Laboratory data

formula	quadrupole splitting (experimental) [mm/s]
Al2O3 (corundum, Fe3+ dopant in Al2O3, for Fe)	0.54
FeNb0.4W0.6O4 (Fe3+ doublet, for Fe, 77 K)	0.49
Fe2(SO4)3(H2O)7 (kornelite, for Fe)	0.15
Fe3(PO4)2(OH)3(H2O)5 (ferristrunzite, Fe3+ outside the Fe(1) and Fe(2) chain sites, for Fe, 298 K)	0.64
Li1.10FeS2 (iron site 2, 55% intensity, for Fe)	1.18
Zr0.76Fe0.24 (amorphous, average of a distribution, melt-spun, for Fe)	0.55
Ca2AlFeO5 (powder, brownmillerite, site 2 (smaller field), magnetically split, for Fe, 77 K)	0.74
CdFe2O4 (Fd-3m, normal spinel, for Fe, 298 K)	0.8
Fe2F5(H2O)7 (powder, Fe2+ in Fe(OH2)6 octahedra, for Fe, 300 K)	3.31
NaFe3(SO4)2(OH)6 (jarosite, for Fe)	1.1
DyCo2Fe2B (2c site, for Fe, 85 K)	1.02
Fe3(PO4)2(OH)2(H2O)6 (ferrostrunzite, Fe2+ at Mn site, first ferrous component, for Fe, 50 K)	3.04
FeNb0.4W0.6O4 (Fe2+ doublet, for Fe, 77 K)	2.42
Fe3(PO4)2(H2O)8 (vivianite, Fe(II) site with larger splitting, for Fe, 80 K)	3.16
Be3Al2Si6O18 (P6/mcc, powder, beryl (emerald), dilute Fe2+ impurity at Be site, natural Bahia emerald, for Fe, 298 K)	1.62
CaFe3Ti4O12 (polycrystal, perovskite, square planar Fe2+ site, for Fe)	2.85